Experimental results

Al2O3(H2O)3 (P21/c, gibbsite, 298 K) by measurement -> standard entropy 136.9 J/(mol K)
NiCO3 (298.15 K) by measurement -> standard entropy 86.2 J/(mol K)